Laboratory data

Q: What Curie temperature has been measured for Fe3GeTe2 (bulk)?
A: 230 K.

Q: What Curie temperature has been measured for Mn5Ge3?
A: 304 K.